Q: What magnetic order has been measured for NdIrSi (P213, ZrOS type)?
A: ferromagnetic.

Task: give the experimental result for Sr4Ru3O10 (Ruddlesden-Popper n=3).
Answer: magnetic order ferromagnetic

Q: What magnetic order has been measured for Cu50Mn25Al21Ga4 (polycrystal, melt-spun ribbon)?
A: ferromagnetic.

Task: give the experimental result for Fe2O3 (R-3c, haematite, below -10 C; weakly ferromagnetic (canted) above).
Answer: magnetic order antiferromagnetic

Q: What magnetic order has been measured for LaKMnMoO6 (double perovskite)?
A: ferromagnetic.

Task: give the experimental result for CaMnO3 (orthorhombic perovskite, G-type ordering).
Answer: magnetic order antiferromagnetic

Q: What magnetic order has been measured for Fe2O3 (R-3c, hematite (α), below 260 K; weakly ferrimagnetic above)?
A: antiferromagnetic.

Task: give the experimental result for MnGa2O4 (spinel).
Answer: magnetic order antiferromagnetic

Task: give the experimental result for RbO3.
Answer: magnetic order antiferromagnetic

Task: give the experimental result for VSe (P63/mmc, α).
Answer: magnetic order antiferromagnetic

Q: What magnetic order has been measured for BaMnF4 (spins near b axis, canted)?
A: antiferromagnetic.

Task: give the experimental result for Li0.5Fe2.5O4.
Answer: magnetic order ferrimagnetic

Task: give the experimental result for CrOBr (Pmmn, bulk).
Answer: magnetic order antiferromagnetic

Q: What magnetic order has been measured for CeNiGe3 (Cmmm, SmNiGe3 type)?
A: antiferromagnetic.

Task: give the experimental result for CaMnSiO4 (Pnma, olivine).
Answer: magnetic order antiferromagnetic

Task: give the experimental result for CrN (low-temperature distorted phase).
Answer: magnetic order antiferromagnetic

Task: give the experimental result for YbGaO3 (orthorhombic).
Answer: magnetic order antiferromagnetic

Q: What magnetic order has been measured for SnCo2O4 (Fd-3m, polycrystal, inverse spinel)?
A: ferrimagnetic.

Q: What magnetic order has been measured for CrUSe3?
A: antiferromagnetic.

Task: give the experimental result for LaMnO3 (perovskite, A-type, spin-canted).
Answer: magnetic order antiferromagnetic

Q: What magnetic order has been measured for UPt3 (weak small-moment order, not seen by muSR)?
A: antiferromagnetic.

Task: give the experimental result for GdH2.2 (fcc).
Answer: magnetic order antiferromagnetic

Task: give the experimental result for MnAl (τ (tetragonal)).
Answer: magnetic order ferromagnetic

Task: give the experimental result for Ho (at very low temperature).
Answer: magnetic order ferromagnetic